Values from experiment

## Ag0.75Pd0.25 (for Ag)
Measured results
diffusion prefactor D0: 115 cm²/s

## CoO (chemical diffusion coefficient, varies with oxygen pressure, for Co, 1273 to 1673 K)
Measured results
diffusion prefactor D0: 0.13 cm²/s

## W (for H)
Measured results
diffusion prefactor D0: 0.0041 cm²/s

## Al (fcc, for Al)
Measured results
diffusion prefactor D0: 0.05 cm²/s